Measurements on AgBr (cubic) yield a Debye temperature of 120 K. By experiment, one obtains for Np (limit T to 0 K, calorimetric) a Debye temperature of 259 K.